Measured properties

[experimental] NiSO4(H2O)6 (at 589 nm, retgersite (tetragonal, α), in the basal plane): refractive index = 1.5109
[experimental] LiNbO3 (film, at 632.8 nm, LPE film on C-cut LiTaO3, along c): refractive index = 2.191
[experimental] Al2SiO5 (at 589 nm, kyanite, least principal value): refractive index = 1.71
[experimental] ZnCO3 (at 589 nm, smithsonite, along c): refractive index = 1.625
[experimental] InP (at 589 nm): refractive index = 3.587
[experimental] SiO2 (at 589 nm, quartz, approximate average for gem material): refractive index = 1.55
[experimental] KSm(SO4)2(H2O) (P21/c, at 488 nm, least principal value, 298 K): refractive index = 1.556
[experimental] B(OH)3 (at 589 nm, sassolite, triclinic, middle principal value): refractive index = 1.456